Measured properties

By experiment, one obtains for Ni0.4Zn0.6Fe2O4 (Fd-3m, ceramic, spinel, X-ray density) a density of 5.35 g/cm³. By experiment, one obtains for Ca4Fe2(PO4)4(OH)2(H2O)3 (xanthoxenite) a density of 2.8 g/cm³. Measurements on Al2Si2O5(OH)4 (P1, kaolinite, 298 K) yield a density of 2.594 g/cm³. Measurements on Be3Al2Si6O18 (beryl, specific gravity, natural heliodor variety with trace Fe) yield a density of 2.72 g/cm³. By experiment, one obtains for Na7K3Mg2(SO4)6(NO3)2(H2O)6 (R-3, humberstonite) a density of 2.252 g/cm³. Measurements on Pb5Sb8S17 (plagionite, natural mineral, specific gravity) yield a density of 5.5 g/cm³. Measurements on Mg2Sn (Fm-3m, antifluorite) yield a density of 3.53 g/cm³. By experiment, one obtains for LiAlO2 (P41212, γ) a density of 2.615 g/cm³.